Measured properties

KFe3AlSi3O10(OH)2 (annite 1M, 298 K) | experimental | monoclinic angle β 99.7 °
Ce3Fe27.5V1.5H6.5 (powder) | experimental | monoclinic angle β 96.99 °
K5Cr10F31 | experimental | monoclinic angle β 109.24 °
F2 (α-F2, monoclinic, solidified gas) | experimental | monoclinic angle β 102.7 °
KLiMn2Si4O12 (norrishite 1M) | experimental | monoclinic angle β 98.22 °
ZnP4O11 (P21/c setting) | experimental | monoclinic angle β 110.13 °
Cs4Mo6P10O38 | experimental | monoclinic angle β 105.58 °
Bi2Se3 (powder, monoclinic P2_1/m, metastable, quenched from 7.7 GPa and 673 K) | experimental | monoclinic angle β 115.09 °